Laboratory data

## Ni (heat of sublimation to free atoms, 298 K)
Lab-measured results
cohesive energy: 101 kcal/mol

## Am (enthalpy of atomization at 300 K, 300 K)
Lab-measured results
cohesive energy: 65 kcal/mol

## Pt (latent heat of vaporization)
Lab-measured results
cohesive energy: 125 kcal/mol

## Sb (rhombohedral, heat of sublimation)
Lab-measured results
cohesive energy: 62.6 kcal/mol

## Pb (sublimation enthalpy at 298 K, 298 K)
Lab-measured results
cohesive energy: 46.75 kcal/mol

## Cs (heat of evaporation of the metal to atoms, as used in Born-Haber cycle)
Lab-measured results
cohesive energy: 18.83 kcal/mol

## Ba (sublimation enthalpy at 298 K, 298 K)
Lab-measured results
cohesive energy: 42 kcal/mol

## Na (heat of sublimation, 298 K)
Lab-measured results
cohesive energy: 26.1 kcal/mol

## K (sublimation enthalpy at room temperature, 298 K)
Lab-measured results
cohesive energy: 19.8 kcal/mol

## Al(OH)3 (enthalpy of atomisation at 298.15 K, 298.15 K)
Lab-measured results
cohesive energy: 716.42 kcal/mol

## Na (298 K)
Lab-measured results
cohesive energy: 25.6 kcal/mol

## B (sublimation enthalpy at 25 °C, 298 K)
Lab-measured results
cohesive energy: 136 kcal/mol